| composition | unit cell, experimental |
|---|---|
| GaN (P63mc, wurtzite, unstrained, 298 K) | c = 5.185 Å |